{"formula": "Ag0.9911Sb0.0089 (for Ag, 823 to 1173 K)", "source": "measured", "diffusion prefactor D0 [cm²/s]": 0.3}